Reported measurements

[measured] Bi4Ti3O12 (monoclinic): unit cell = a = 5.45 Å, b = 5.41 Å
[measured] Ni2P (Fe2P type): unit cell = a = 5.85 Å, c = 3.37 Å
[measured] Zr0.83Ce0.17O2 (P42/nmc, polycrystal, tetragonal, nominal composition, surface layer, 298 K): unit cell = a = 3.64 Å, c = 5.24 Å
[measured] CaNdAlO4 (I4/mmm, K2NiF4 type): unit cell = a = 3.69 Å, c = 12.15 Å
[measured] K2Ta(O2)F5(H2O) (monoclinic): unit cell = a = 8.85 Å, b = 8.94 Å, c = 9.22 Å
[measured] Sr4PtO6 (R-3c, K4CdCl6 type): unit cell = a = 9.75 Å, c = 11.88 Å
[measured] Na4SnS4 (tetragonal, first modification (from hydrate)): unit cell = a = 13.84 Å, c = 27.42 Å
[measured] Rb2Mg2V10O28(H2O)16: unit cell = a = 8.88 Å, b = 10.9 Å, c = 11.05 Å
[measured] NaSrNb2O6F (Fd-3m, pyrochlore): unit cell = a = 10.53 Å
[measured] HgGa2S4 (chalcopyrite type): unit cell = a = 5.5 Å
[measured] PbBi4Te7 (trigonal): unit cell = a = 4.42 Å, c = 23.88 Å
[measured] GaN (F-43m, zincblende): unit cell = a = 4.53 Å
[measured] Na24In5O15 (I-43m): unit cell = a = 11.08 Å
[measured] AgTlSe2 (P-31m, 298 K): unit cell = a = 9.7 Å, c = 8.25 Å
[measured] Rb2Pd(CN)4(H2O)1 (orthorhombic): unit cell = a = 10.01 Å, b = 13.74 Å, c = 7.44 Å
[measured] WO3 (monoclinic, approximate value): unit cell = a = 5.27 Å, b = 5.15 Å, c = 7.67 Å